Measured properties

formula & method & optical gap [eV] \\
\hline
ZnO (P63mc, film, wurtzite, direct gap, cathodically electrodeposited film, optical absorption edge) & experiment & 3.3 \\
Al0.5In0.5N (P63mc, film, wurtzite, sputtered on sapphire, degenerate n-type 10^20-10^21 cm-3, Burstein-Moss shifted) & experiment & 2.56 \\
GaAs (F-43m, zincblende, direct, 0 K) & experiment & 1.53 \\
ZnO (film, direct, seed layer on ITO, UV-Vis transmittance) & experiment & 3.22 \\
CaSiN2 (Pbca, powder, orthorhombic) & experiment & 4.16 \\
Pb0.5Sr0.5TiO3 (film) & experiment & 3.55 \\
SiO2 (amorphous, approximate, extrapolated fundamental absorption edge, reflectance) & experiment & 9.0 \\
Nd2S3 (I-43d, γ, Th3P4-defect structure, approximate, optical absorption) & experiment & 3.0 \\